Measured properties

Researchers measured (In0.42Ga0.58)2O3 (film, as-deposited ALD Al2O3 on oxide film, before annealing, with Al2O3, (In0.42Ga0.58)2O3's edge is higher, 298 K) and found that its size of the valence band offset is 0.98 eV.
When InN (with GaN) is measured, the size of the valence band offset is 0.85 eV.
Researchers measured ZnO0.7S0.3 (film, with CuIn0.7Ga0.3Se2, CuIn0.7Ga0.3Se2's edge is higher) and found that its size of the valence band offset is 1.8 eV.
When CdS (film, at the interface, including band bending, with Cu2ZnSnS4, Cu2ZnSnS4's edge is higher) is measured, the size of the valence band offset is 1.09 eV.
Researchers measured Si (amorphous, film, hydrogenated amorphous Si (PECVD) on crystalline Si; crystalline Si edge higher, with Si) and found that its size of the valence band offset is 0.458 eV.
Researchers measured ZnSe ((110) face, ZnSe grown on Ge, with Ge, Ge's edge is higher) and found that its size of the valence band offset is 1.3 eV.
Researchers measured Al2O3 (film, sputtered Al2O3, type II, with (Al0.14Ga0.86)2O3, Al2O3's edge is higher) and found that its size of the valence band offset is 0.85 eV.
Researchers measured ZnSe (as-grown Ge overlayer on cleaved ZnSe, with Ge) and found that its size of the valence band offset is 1.44 eV.
Researchers measured Ga2O3 (amorphous, amorphous Ga2O3, by PLD, with Si, Si's edge is higher) and found that its size of the valence band offset is 3.5 eV.
Researchers measured HfO2 (film, ALD film, with Al0.25Ga0.75N, Al0.25Ga0.75N's edge is higher) and found that its size of the valence band offset is 0.9 eV.
When InN ((0001) face, with AlN) is measured, the size of the valence band offset is 1.8 eV.
When SrTiO3 (film, MBE film, with GaN, GaN's edge is higher) is measured, the size of the valence band offset is 0.1 eV.
Researchers measured Si (with SiO2, Si's edge is higher, 298 K) and found that its size of the valence band offset is 4.6 eV.
When InP (with Si) is measured, the size of the valence band offset is 0.57 eV.
Researchers measured Cu2ZnSnS4 (film, with TiO2, Cu2ZnSnS4's edge is higher) and found that its size of the valence band offset is 2.1 eV.
Researchers measured CdS (no intralayer, with Ge, Ge's edge is higher) and found that its size of the valence band offset is 1.73 eV.
When ZnO (film, sputtered ZnO, with GaN, GaN's edge is higher) is measured, the size of the valence band offset is 0.7 eV.
Researchers measured MoS2 (atomically thin van der Waals heterostructure, with WSe2) and found that its size of the valence band offset is 0.83 eV.
When ZnSe ((110) face, Ge grown epitaxially on ZnSe, with Ge, Ge's edge is higher) is measured, the size of the valence band offset is 1.53 eV.
Researchers measured ZnSe (with GaAs, GaAs's edge is higher) and found that its size of the valence band offset is 1.1 eV.
Researchers measured ZnSe (with GaAs) and found that its size of the valence band offset is 1.03 eV.
When InAs (thin InAs layer on GaAs substrate, possibly partly relaxed strain, with GaAs, InAs's edge is higher) is measured, the size of the valence band offset is 0.17 eV.
When ZnTe (with Ge, Ge's edge is higher) is measured, the size of the valence band offset is 0.95 eV.
When Ge (Si overlayer on f substrate, with Si, Ge's edge is higher) is measured, the size of the valence band offset is 0.17 eV.